Reported measurements

| compound | activation energy of diffusion [eV], measured |
|---|---|
| Fe (dilute, paramagnetic range below 911 C, for P, 1033 to 1184 K) | 2.2052 |
| Fe3O4 (magnetite, mean composition Fe2.993O4, in argon with water vapour, for Fe, 1072 to 1260 K) | 2.385 |